Laboratory data

Researchers measured NaF (villiaumite) and found that its formation enthalpy is -577 kJ/mol. When ZrF4 is measured, the formation enthalpy is -1860 kJ/mol. Researchers measured BeCl2 (β, 298 K) and found that its formation enthalpy is -496 kJ/mol. When CuO (298.15 K) is measured, the formation enthalpy is -155 kJ/mol. Researchers measured UBrCl2 (298.15 K) and found that its formation enthalpy is -812 kJ/mol. When Pb2SiO4 (298 K) is measured, the formation enthalpy is -1370 kJ/mol. When Ca9.55(PO4)4.78(CO3)1.22F2.32 (apatite, 298.15 K) is measured, the formation enthalpy is -12900 kJ/mol. Researchers measured TaN (298 K) and found that its formation enthalpy is -252 kJ/mol. When ZnSeO3 (α, 298.15 K) is measured, the formation enthalpy is -637 kJ/mol. Researchers measured TiBr3 (298 K) and found that its formation enthalpy is -548 kJ/mol. When Fe3C (298 K) is measured, the formation enthalpy is 25 kJ/mol. When BaCO3 (Pnma, witherite) is measured, the formation enthalpy is -1210 kJ/mol. Researchers measured MgS (Fm-3m, rock salt) and found that its formation enthalpy is -346 kJ/mol. When Ce2O3 (298 K) is measured, the formation enthalpy is -1820 kJ/mol. When BeCl2 (298 K) is measured, the formation enthalpy is -497 kJ/mol. Researchers measured XeF4 (solid, 298 K) and found that its formation enthalpy is -267 kJ/mol. Researchers measured LaPb3 and found that its formation enthalpy is -229 kJ/mol. When Ag8GeTe6 (298 K) is measured, the formation enthalpy is -245 kJ/mol. Researchers measured AmH2 (298 K) and found that its formation enthalpy is -176 kJ/mol. Researchers measured AgCl (298 K) and found that its formation enthalpy is -127 kJ/mol. Researchers measured MoCl5 and found that its formation enthalpy is -530 kJ/mol. When SnTe (298 K) is measured, the formation enthalpy is -61 kJ/mol. When Ca3SiO5 (298 K) is measured, the formation enthalpy is -2880 kJ/mol. Researchers measured PbCO3 (Pnma, cerussite, 298 K) and found that its formation enthalpy is -699 kJ/mol. Researchers measured Pb4SiO6 (298 K) and found that its formation enthalpy is -1800 kJ/mol. When KH3(SeO3)2 (polycrystal, 298.15 K) is measured, the formation enthalpy is -1330 kJ/mol. Researchers measured POBr3 (298 K) and found that its formation enthalpy is -447 kJ/mol. When NiF2 (298 K) is measured, the formation enthalpy is -651 kJ/mol. Researchers measured As2S3 (amorphous, 298.15 K) and found that its formation enthalpy is -67 kJ/mol. Researchers measured TiAl (from fcc Al and alpha-Ti) and found that its formation enthalpy is -72 kJ/mol. When POBr3 (relative to white phosphorus, 298 K) is measured, the formation enthalpy is -479 kJ/mol. Researchers measured In2Se3 (α, 298 K) and found that its formation enthalpy is -318 kJ/mol.